Laboratory data

Measurements on Bi (solid at the melting point) yield a density of 9.7 g/cm³.
By experiment, one obtains for Sb a density of 6.6 g/cm³.
Measurements on NdS (cubic, theoretical density) yield a density of 6.4 g/cm³.
By experiment, one obtains for Yb5S7 (C2/m, monoclinic) a density of 6.9 g/cm³.